Measured properties

In the laboratory, Au (for Au, 973 to 1173 K) shows an activation energy of diffusion of 176.3 kJ/mol.

In the laboratory, UO2.002 (for O, 773 to 1053 K) shows an activation energy of diffusion of 273.4 kJ/mol.

According to lab measurements, SiO2 (β-quartz, diffusion of water, for H2O) has an activation energy of diffusion of 123 kJ/mol.

According to lab measurements, Cu (for Ge, 1113 to 1323 K) has an activation energy of diffusion of 185.52 kJ/mol.

According to lab measurements, Fe0.9969Mo0.0031 (for Fe, 973 to 1163 K) has an activation energy of diffusion of 315.7 kJ/mol.

According to lab measurements, Co (for Co, 1300 to 1600 K) has an activation energy of diffusion of 260 kJ/mol.

According to lab measurements, U (α, for U) has an activation energy of diffusion of 176.6 kJ/mol.

In the laboratory, Co90Fe10 (1081 K to Curie temperature, for Fe) shows an activation energy of diffusion of 279.3 kJ/mol.

In the laboratory, Ag (dilute, below 1200 K, for Cd) shows an activation energy of diffusion of 175 kJ/mol.

According to lab measurements, U (γ, for Cr) has an activation energy of diffusion of 91 kJ/mol.

According to lab measurements, Zn (for Cd, 498 to 689 K) has an activation energy of diffusion of 86 kJ/mol.

According to lab measurements, Ca (Im-3m, bcc, for Ni, 773 to 1073 K) has an activation energy of diffusion of 121 kJ/mol.